Measured properties

According to lab measurements, W (1500 K) has a Seebeck coefficient of 20.7 μV/K.

In the laboratory, BaSnO3 (film, 1.4e+19 carriers per cm³, La-doped, n-type, magnitude printed, 298 K) shows a Seebeck coefficient of -240 μV/K.

In the laboratory, NbN (arc-melted, annealed, 300 K) shows a Seebeck coefficient of 2.8 μV/K.

In the laboratory, GdB4 shows a Seebeck coefficient of -6.9 μV/K.

According to lab measurements, VC0.76 (cubic) has a Seebeck coefficient of -5.4 μV/K.

According to lab measurements, Co (100 K) has a Seebeck coefficient of -8.43 μV/K.

In the laboratory, TiN0.765 shows a Seebeck coefficient of -3.6 μV/K.

According to lab measurements, NbN0.80 has a Seebeck coefficient of -4.7 μV/K.

In the laboratory, Rb (100 K) shows a Seebeck coefficient of -3.6 μV/K.

In the laboratory, Sb (bulk) shows a Seebeck coefficient of 36 μV/K.

According to lab measurements, Tl (500 K) has a Seebeck coefficient of -1.5 μV/K.

In the laboratory, InSb (7e+13 carriers per cm³, n-type, high purity, 160 K) shows a Seebeck coefficient of -600 μV/K.